| compound | standard entropy [J/(mol K)], measured |
|---|---|
| AlN (hexagonal, 298 K) | 20.2 |
| NaClO2 (298 K) | 115.9 |
| Ca3SiO5 (R-3m, trigonal, 298 K) | 168.6 |
| PbF2 (β, 298.15 K) | 114.4 |
| V3Si (298 K) | 101.46 |
| BaSiO3 (298 K) | 113 |
| CaCO3 (Pnma, aragonite, 298 K) | 88.8 |
| HgO (298 K) | 71.531 |
| CdTe (cubic) | 92 |
| Fe2SiO4 (Pnma, fayalite, assessed for consistency with phase equilibria, 298 K) | 150.93 |
| CdS (298 K) | 71.1 |
| HgO (red hexagonal) | 71.13 |
| Ag2S (beta, 298 K) | 150.6 |
| PbSe (cubic, 298 K) | 102.5 |
| AlBr3 (298 K) | 184.1 |
| Pd (Fm-3m, fcc, 298 K) | 37.6 |
| Li2B4O7 (tetragonal, 298 K) | 156.9 |
| UOCl2 (298.15 K) | 138.32 |
| PbF2 | 110 |
| PbO2 (P42/mnm, plattnerite, 298.15 K) | 71.8 |
| UO3 (γ, 298.15 K) | 98.6 |
| ZnCO3 (smithsonite, 298.15 K) | 81.19 |
| Ba2TiO4 (monoclinic, 298 K) | 196.6 |
| FeCr2O4 (cubic) | 146 |